Measured properties

Q: What density has been measured for SiO2 (amorphous, film, CVD from SiCl2H2 + N2O at 900 C, contains chlorine)?
A: 2.2 g/cm³.

Task: give the experimental result for MgV3O8 (orthorhombic).
Answer: density 3.39 g/cm³

Task: give the experimental result for Ti (polycrystal, commercially pure 99.5%, annealed, 298 K).
Answer: density 4.5 g/cm³

Task: give the experimental result for Na2Mg(CO3)2 (R-3, eitelite, X-ray density).
Answer: density 2.74 g/cm³

Q: What density has been measured for Y2(WO4)3?
A: 4.4 g/cm³.

Task: give the experimental result for (UO2)CO3(H2O)2 (joliotite).
Answer: density 4.04 g/cm³

Q: What density has been measured for Ge(SeO3)2 (α, monoclinic, X-ray density from lattice parameters)?
A: 4.336 g/cm³.

Task: give the experimental result for BaFe12O19 (P63/mmc, magnetoplumbite, M, 298 K).
Answer: density 5.28 g/cm³

Q: What density has been measured for AlO(OH) (diaspore, specific gravity)?
A: 3.4 g/cm³.

Q: What density has been measured for Na6.96Ag1.04Ge4Se10 (monoclinic, X-ray density)?
A: 4.109 g/cm³.

Q: What density has been measured for CuI (marshite, printed as specific gravity)?
A: 5.68 g/cm³.

Q: What density has been measured for InSb (F-43m, zincblende, solid at the melting point, 798 K)?
A: 5.768 g/cm³.